According to lab measurements, CdS (1.5e+17 carriers per cm³, n-type, compensated, Hall, 300 K) has an electron mobility of 170 cm²/(V s).
In the laboratory, Ag (Hall mobility, conductivity times Hall coefficient, Hall) shows an electron mobility of 57 cm²/(V s).
In the laboratory, InSb (guide value, pure material, 300 K) shows an electron mobility of 78000 cm²/(V s).
According to lab measurements, Al0.23Ga0.77As (film, 9.4e+15 carriers per cm³, Si-doped, MBE-grown, Hall, 298 K) has an electron mobility of 3030 cm²/(V s).
According to lab measurements, ZnO (film, 9.1e+17 carriers per cm³, Sb-doped, 2 at.% Sb target, 1e-2 mbar O2, Hall, 298 K) has an electron mobility of 13.08 cm²/(V s).
In the laboratory, Si (high purity, 300 K) shows an electron mobility of 1350 cm²/(V s).
According to lab measurements, SiC (P63mc, 6H, purest material, drift, 300 K) has an electron mobility of 300 cm²/(V s).
According to lab measurements, GaAs (Si-diffused surface layer, compensated, annealed 1050 C 10 s, sheet density 1.57e14 cm-2, Hall) has an electron mobility of 777 cm²/(V s).
In the laboratory, Ga0.47In0.53As (film, 2e+15 carriers per cm³, undoped n-type, highest of samples, 77 K) shows an electron mobility of 12000 cm²/(V s).
According to lab measurements, NbCoSb (F-43m, polycrystal, 6.1e+21 carriers per cm³, half-Heusler, hot pressed at 1100 C, 94% dense, Hall, 298 K) has an electron mobility of 3.3 cm²/(V s).
According to lab measurements, Si (Fd-3m, diamond, purest available material, drift, 300 K) has an electron mobility of 1450 cm²/(V s).
In the laboratory, SiC (P63mc, 6H, n-type, N-doped 6e16 cm-3, 298 K) shows an electron mobility of 330 cm²/(V s).
According to lab measurements, InAs (F-43m, zincblende, guide value for pure material, 298 K) has an electron mobility of 30000 cm²/(V s).
In the laboratory, FeSi2 (Co-doped n-type, Hall, 300 K) shows an electron mobility of 0.31 cm²/(V s).
According to lab measurements, AlP (F-43m, zincblende, typical moderately doped material, 300 K) has an electron mobility of 80 cm²/(V s).
According to lab measurements, Si (typical value, 300 K) has an electron mobility of 1350 cm²/(V s).